Experimental results

Experiments find that Os (hcp, 298 K) has a heat capacity of 24.7 J/(mol K).

Experiments find that Ru (black form, 273 to 373 K) has a heat capacity of 25.8 J/(mol K).

Experiment gives CoO (298 K) a heat capacity of 52.7 J/(mol K).

Experiment gives NH4Cl (solid, 296 to 373 K) a heat capacity of 87.6 J/(mol K).

Experiments find that FeS2 has a heat capacity of 60 J/(mol K).

Experiment gives Mg (273 K) a heat capacity of 23.61 J/(mol K).

Experiment gives CoCl2 (298 K) a heat capacity of 78.6 J/(mol K).

Experiment gives Hf (hcp, 293 K) a heat capacity of 25.73 J/(mol K).